$E_g$(CsCuTeS₃) = 2.15 eV. SnTe possesses a band gap of about 0.18 eV. Nb₃Te is a metallic conductor, and has no band gap. CdTe has a 1.48 eV band gap. Going from BiTeI to Co₂Ge₃Te₃, the band gap rises from 0.38 eV to 0.77 eV.